formula, source, unit cell
Pb3O4 (PbPb2O4 type), measured, "a = 8.87 Å, c = 6.58 Å"
"H2O (Pn-3m, ice VII, metastable at atmospheric pressure, 110 K)", measured, a = 3.41 Å
"PbBi2S4 (galenobismutite, Pnma setting)", measured, "b = 4.08 Å, c = 14.49 Å"
BiCuMg (CaF2 type), measured, a = 6.26 Å